Reported measurements

Measurements on HoAl2 yield a Curie temperature of 27 K. Measurements on Co2MnSi (approximate value) yield a Curie temperature of 985 K.